Na (cI16-Li type (Na-III), to oP8-MnP type (Na-IV), 298 K) by measurement -> transition pressure 118 GPa
Si (simple hexagonal (Si V), to Si VI, approximate) by measurement -> transition pressure 37 GPa
MgSiO3 (ilmenite, to perovskite, 1873 K) by measurement -> transition pressure 23 GPa
SrSe (Fm-3m, B1, to B2 (CsCl type)) by measurement -> transition pressure 14 GPa
Zn(IO3)2 (approximate, third and more drastic transition on compression, 298 K) by measurement -> transition pressure 13 GPa
GaN (P63mc, wurtzite, to rock salt, onset on compression) by measurement -> transition pressure 37 GPa
MnF2 (Pbcn, alpha-PbO2 type, to tetragonal structure, approximate, 298 K) by measurement -> transition pressure 2 GPa
Na0.95Ba0.05Nb0.95Ti0.05O3 (ferroelectric, to paraelectric phase, approximate) by measurement -> transition pressure 5 GPa
KCl (Fm-3m, NaCl structure) by measurement -> transition pressure 1.95 GPa
Se (to metallic state) by measurement -> transition pressure 12.5 GPa
Hf (P6/mmm, ω, to bcc) by measurement -> transition pressure 71 GPa
ThS (Fm-3m, NaCl type, to CsCl type) by measurement -> transition pressure 20 GPa
TiO2 (P42/mnm, rutile, shock-induced, to dense high-pressure phase (fluorite-like suggested), along [100]) by measurement -> transition pressure 13.7 GPa
Ge (to metallic phase) by measurement -> transition pressure 10.5 GPa
LaN (Fm-3m, rock salt, onset, to tetragonally distorted CsCl-type, reversible) by measurement -> transition pressure 22 GPa
NaClO3 (IV, to phase III, 443 K) by measurement -> transition pressure 3.9511 GPa